Values from experiment

Q: What density has been measured for KAl2(PO4)2(OH)(H2O)2 (Pc, tinsleyite, calculated from X-ray cell)?
A: 2.62 g/cm³.